Values from experiment

Ni3Ta (polycrystal, monoclinic, phase within multiphase Ni-Al-Ta alloy, dissolves about 2-3 at.% Al) by measurement -> unit cell a = 5.12 Å
Cr1.5Fe0.2 (Pm-3m, ferchromide) by measurement -> unit cell a = 2.882 Å
K2MnF3SO4 by measurement -> unit cell a = 7.26 Å, b = 8.45 Å, c = 10.77 Å
Al72Ni20Co8 (decagonal quasicrystal, period along tenfold axis, rounded, along c) by measurement -> unit cell c = 4 Å
CaPd(CN)4(H2O)5 (orthorhombic) by measurement -> unit cell a = 17.33 Å, b = 19.29 Å, c = 6.84 Å
Li2Fe0.8Mn0.2SiO4 (monoclinic P21/n) by measurement -> unit cell a = 8.248 Å, b = 5.018 Å, c = 8.245 Å
Na4Al4Si12O32(H2O)14 (zeolite Na-P, gismondine type) by measurement -> unit cell a = 9.868 Å, b = 10.082 Å, c = 10.098 Å
Bi2Ca4Sr4(PO4)6O2 (P63/m, apatite) by measurement -> unit cell a = 9.605 Å, c = 7.121 Å
Pb2B2S5 (tetragonal) by measurement -> unit cell a = 9.6 Å
W0.4Ti0.6Si2 (P6222, CrSi2 type) by measurement -> unit cell a = 4.689 Å, c = 6.483 Å
Lu2S3 (Er3ScS6 type, high-pressure form) by measurement -> unit cell a = 11.049 Å, b = 3.845 Å, c = 10.813 Å
SrZnGeS4 (orthorhombic) by measurement -> unit cell a = 20.453 Å, b = 20.808 Å, c = 12.23 Å
Ba6In4.78N2.72 (cubic) by measurement -> unit cell a = 15.216 Å
Na5YTiSi6O18(H2O)6 (R32, pyatenkoite-(Y)) by measurement -> unit cell a = 10.7 Å, c = 15.73 Å
Sm2WO6 (monoclinic) by measurement -> unit cell a = 5.473 Å, b = 11.3 Å
SiO2 (quartz) by measurement -> unit cell a = 4.91 Å, c = 5.394 Å
Sc4Mn4Si7 (I4/mmm, Zr4Co4Ge7 type) by measurement -> unit cell a = 13.06 Å, c = 5.227 Å
KAl(SO4)2 (P321, steklite) by measurement -> unit cell a = 4.728 Å, c = 8.001 Å
AlP (300 K) by measurement -> unit cell a = 5.451 Å
Cs3MnCl5 (I4/mcm, Cs3CoCl5 type) by measurement -> unit cell a = 9.214 Å, c = 14.908 Å
Ca2Dy8Si6O26 (apatite) by measurement -> unit cell a = 9.37 Å, c = 6.81 Å
NaCr(SiO3)2 (ureyite, clinopyroxene) by measurement -> unit cell a = 9.58 Å, b = 8.72 Å, c = 5.26 Å
CuU3O10 (pseudo-hexagonal, alpha-UO3 type pseudo-cell, 1/4 formula unit) by measurement -> unit cell a = 3.77 Å, c = 4.17 Å
(SnS)1.15TaS2 (orthorhombic misfit layer, SnS sublattice of misfit compound) by measurement -> unit cell c = 11.876 Å
ThB6 (Pm-3m, CaB6 type, 1485 K) by measurement -> unit cell a = 4.149 Å
Co2.981Cr0.019O4 (Fd-3m, spinel) by measurement -> unit cell a = 8.07 Å
OsAsS (arsenopyrite type, 298 K) by measurement -> unit cell b = 5.919 Å
RhBiTe (pyrite type, 298 K) by measurement -> unit cell a = 6.504 Å
Zr0.872Y0.256O2.128 (cubic, vacuum annealed at 2000 C, slightly oxygen-deficient) by measurement -> unit cell a = 5.143 Å
PbZr0.6Ti0.4O3 (film, pseudo-cubic perovskite, pseudo-cubic cell, sol-gel film on Pt-coated Si) by measurement -> unit cell a = 4.059 Å
K2EuSiSe5 (monoclinic, 171 K) by measurement -> unit cell a = 11.669 Å, b = 9.844 Å, c = 8.917 Å
Pb10(PO4)6(OH)2 (P63/m, apatite) by measurement -> unit cell a = 9.866 Å